What is the bandgap of Cu3YS3? It is approximately 1.78 eV.

What is the bandgap of CuZr2? It has none, as it is a metal.